{"formula": "Mn3AsO4(OH)4 (Pnma, flinkite)", "source": "lab-measured", "density [g/cm³]": 3.78}
{"formula": "Cu2CdSnSe4 (I-42m, stannite, 300 K)", "source": "lab-measured", "density [g/cm³]": 5.778}
{"formula": "Ga0.42Al0.58As (300 K)", "source": "lab-measured", "density [g/cm³]": 4.4}
{"formula": "Co(NH3)5Cl3", "source": "lab-measured", "density [g/cm³]": 1.78}
{"formula": "Zr4Al3 (given as specific gravity)", "source": "lab-measured", "density [g/cm³]": 5.3}
{"formula": "Ag2Se (P212121, orthorhombic)", "source": "lab-measured", "density [g/cm³]": 8.2}
{"formula": "CdCr2S4 (Fd-3m, spinel, theoretical full density)", "source": "lab-measured", "density [g/cm³]": 4.259}
{"formula": "Cu2GeTe3 (tetragonal ZnS-type)", "source": "lab-measured", "density [g/cm³]": 6.168}